{"formula": "Os (293 K)", "source": "experimental", "resistivity [μΩ cm]": 9.5}
{"formula": "Mg (along c, 298 K)", "source": "experimental", "resistivity [μΩ cm]": 3.9}
{"formula": "MoSi2 (film, metal on poly-Si reaction, annealed at ≤1000 C)", "source": "experimental", "resistivity [μΩ cm]": 90}
{"formula": "Au0.265Pd0.735 (polycrystal, 350 K)", "source": "experimental", "resistivity [μΩ cm]": 27}
{"formula": "Cu0.046Ni0.954 (polycrystal, 273 K)", "source": "experimental", "resistivity [μΩ cm]": 11}
{"formula": "ZrC0.964N0.002 (vapour-deposited, preferred orientation)", "source": "experimental", "resistivity [μΩ cm]": 182}
{"formula": "Ag0.397Pd0.603 (40 wt% Ag, 350 K)", "source": "experimental", "resistivity [μΩ cm]": 42}
{"formula": "Al (polycrystal, 500 K)", "source": "experimental", "resistivity [μΩ cm]": 5}